Values from experiment

- Ba2NaNb5O15 (at 633 nm, orthorhombic, r23, high frequency (clamped)): Pockels coefficient (experimental) 8 pm/V
- LiTaO3 (component not stated; the one relevant to Pockels cells): Pockels coefficient (experimental) 30.3 pm/V
- KNbO3 (at 633 nm, r33, unclamped (low frequency)): Pockels coefficient (experimental) 64 pm/V
- Bi12GeO20 (I23, sillenite, r41): Pockels coefficient (experimental) 3.4 pm/V
- ZnS (at 650 nm, cubic, -43m, r41, unclamped): Pockels coefficient (experimental) 2.1 pm/V
- Sr0.61Ba0.39Nb2O6 (at 514 nm, r113 (r13), 298 K): Pockels coefficient (experimental) 47 pm/V
- KH2PO4 (at 3391.3 nm, r63, unclamped, 298 K): Pockels coefficient (experimental) -9.7 pm/V
- CdS (at 1150 nm, hexagonal, point group 6mm, r33): Pockels coefficient (experimental) 3.2 pm/V
- GaAs (F-43m, at 1500 nm, zincblende, r41, unclamped, printed without sign): Pockels coefficient (experimental) 1.3 pm/V
- KH2PO4 (-42m, r63, clamped (high frequency)): Pockels coefficient (experimental) 8.15 pm/V
- KNbO3 (at 633 nm, r51, unclamped (low frequency)): Pockels coefficient (experimental) 105 pm/V
- KNbO3 (at 632.8 nm, mm2, r51, clamped): Pockels coefficient (experimental) 27.8 pm/V